Task: give the experimental result for MgO (ceramic, sintered, 3-7% porosity, 1273 K).
Answer: thermal conductivity 6.7 W/(m K)

Q: What thermal conductivity has been measured for SiO2 (amorphous, 1273 K)?
A: 2.4 W/(m K).